Values from experiment

- NaCl ((100) face, for Ar): heat of adsorption (experimental) 9.17 kJ/mol
- W ((110) face, molecular chemisorption at low temperature, for N2): heat of adsorption (experimental) 25 kJ/mol
- Pt (chemisorption, for O2): heat of adsorption (experimental) 280.1 kJ/mol
- NaCl (second-law, tracer amounts, for MoCl5): heat of adsorption (experimental) 72 kJ/mol
- FeO (monolayer, (111) face, approximate desorption energy, physisorbed water monomers, oxygen-terminated monolayer film, for H2O): heat of adsorption (experimental) 50 kJ/mol
- Ir ((110) face, fcc, initial or plateau value at low coverage, for H2): heat of adsorption (experimental) 77 kJ/mol
- Ni (film, initial heat, for O2, 300 K): heat of adsorption (experimental) 449 kJ/mol
- Pd (molecular adsorption, for CO, 298 K): heat of adsorption (experimental) 188.3 kJ/mol
- Co (molecular adsorption, for CO, 298 K): heat of adsorption (experimental) 188.3 kJ/mol
- W (polycrystal, low coverage, for CO2, 298 K): heat of adsorption (experimental) 504 kJ/mol
- ZnO (desorption energy, coverage 0.01, for O2, 127 to 241 K): heat of adsorption (experimental) 22.3 kJ/mol
- Ir ((110) face, initial heat, low coverage, for H2): heat of adsorption (experimental) 77 kJ/mol
- Pt ((210) face, initial heat, non-calorimetric, for CO): heat of adsorption (experimental) 151 kJ/mol
- Pd ((111) face, initial, low coverage, for O2, 300 K): heat of adsorption (experimental) 205 kJ/mol
- Cr2O3 ((001) face, for H2O): heat of adsorption (experimental) 60.9 kJ/mol
- USb3O10 (powder, butadiene, weak adsorption sites, for C4H6): heat of adsorption (experimental) 62.2 kJ/mol
- SiO2 (powder, silicalite-1 (MFI), n-butane, for C4H10, 300 K): heat of adsorption (experimental) 50.3 kJ/mol
- Pd ((111) face, for H2): heat of adsorption (experimental) 87 kJ/mol
- Cr2O3 (film, (001) face, partially dissociated at Cr cation sites, 345 K desorption peak, for H2O): heat of adsorption (experimental) 121 kJ/mol
- Rh (film, initial heat, polycrystalline evaporated film, for CO): heat of adsorption (experimental) 192 kJ/mol
- SiO2 (quartz, hydroxylated surface, very low coverage, for Hg): heat of adsorption (experimental) 42 kJ/mol
- SiO2 (powder, silicalite-1 (MFI), for CO2, 300 K): heat of adsorption (experimental) 27.2 kJ/mol
- Ta (film, initial heat, dissociative, per N2, for N2, 298 K): heat of adsorption (experimental) 590 kJ/mol
- Au (for C2H2): heat of adsorption (experimental) 87.9 kJ/mol
- Rh (polycrystal, low coverage, for CO, 298 K): heat of adsorption (experimental) 193 kJ/mol
- Pt (approximate, from desorption at 90 K, molecular adsorption, for CO2): heat of adsorption (experimental) 20 kJ/mol
- W (film, initial heat, dissociative chemisorption, for N2, 298 K): heat of adsorption (experimental) 397 kJ/mol
- Pt (initial heat on filament, dissociative, per N2, for N2, 298 K): heat of adsorption (experimental) 25 kJ/mol
- Ir ((110) face, low coverage, for CO): heat of adsorption (experimental) 155 kJ/mol
- Pd ((100) face, (100) terrace sites of stepped Pd(s)[8(100)x(110)] vicinal surface, initial heat, for Xe): heat of adsorption (experimental) 34.3 kJ/mol
- Ni (initial heat of chemisorption, for H2): heat of adsorption (experimental) 121.2 kJ/mol
- Al2O3 (physisorption, for Kr): heat of adsorption (experimental) 14.53 kJ/mol